{"formula": "KCl (293 K)", "source": "lab-measured", "elastic constant C44 [GPa]": 6.2}
{"formula": "W (Im-3m, bcc, 298 K)", "source": "lab-measured", "elastic constant C44 [GPa]": 160.8}
{"formula": "MgO", "source": "lab-measured", "elastic constant C44 [GPa]": 155}
{"formula": "CO (β, 68 K)", "source": "lab-measured", "elastic constant C44 [GPa]": 0.36}
{"formula": "SiO2 (β-quartz, high-temperature phase)", "source": "lab-measured", "elastic constant C44 [GPa]": 36}
{"formula": "GaAs (F-43m, zincblende)", "source": "lab-measured", "elastic constant C44 [GPa]": 59}
{"formula": "(Fe0.36Mg0.61Ca0.02)3Al2Si3O12 (Ia-3d, garnet)", "source": "lab-measured", "elastic constant C44 [GPa]": 91.6}
{"formula": "SiO2 (alpha quartz)", "source": "lab-measured", "elastic constant C44 [GPa]": 58.65}
{"formula": "HgTe (F-43m, zinc blende)", "source": "lab-measured", "elastic constant C44 [GPa]": 22.59}
{"formula": "Fe (300 K)", "source": "lab-measured", "elastic constant C44 [GPa]": 118}
{"formula": "Mg2.21Fe0.57Ca0.30Al1.80Cr0.12Si3O12 (garnet, 298 K)", "source": "lab-measured", "elastic constant C44 [GPa]": 91.6}
{"formula": "RbTiOPO4 (orthorhombic)", "source": "lab-measured", "elastic constant C44 [GPa]": 33}